Reported measurements

compound, source, density [g/cm³]
"CaTiO3 (perovskite, orthorhombic)", measured, 4.01
Ta0.4947Mo0.5053, measured, 13.43
"SiO2 (powder, specific gravity, filler stable to 573 C)", measured, 2.65
UO3 (monoclinic), measured, 8.25
"Pb2SO5 (monoclinic, calculated from X-ray cell)", measured, 7.02
"Eu2GeS4 (monoclinic, directly measured)", measured, 4.86
"Ta2O5 (film, anodic oxide film)", measured, 7.93
"(NH4)GaPO4(OH) (monoclinic, calculated from X-ray cell)", measured, 2.89
"ZnCO3 (R-3c, smithsonite, 97% ZnCO3, 3% (Ca,Fe)CO3)", measured, 4.4
Nb2Al, measured, 6.9
"MgAl2O4 (Fd-3m, spinel, theoretical full density)", measured, 3.59
"C (graphite, highly oriented pyrolytic graphite, ZYA grade)", measured, 2.267
V2O5 (298 K), measured, 3.35
MnSn(OH)6 (tetrawickmanite), measured, 3.65
"Cu (fc cubic, 293 K)", measured, 8.96
Pb(ClO4)2(H2O)3 (orthorhombic), measured, 2.6
H2SeO4 (288 K), measured, 2.95
CsNO3 (288 to 298 K), measured, 3.68
"Bi2Sr2Ca2Cu3O10 (ceramic, Bi2223, maximum density of ceramics, approximate)", measured, 6.19
LuI3 (Ce-doped), measured, 5.6
"Cu (polycrystal, melted, forged, rolled, soft annealed)", measured, 8.93
"CaNaAlSi2O7 (P-421m, melilite, calculated from unit cell)", measured, 2.912
ZnS (Irtran 2), measured, 4.09
CeSi2 (β), measured, 5.45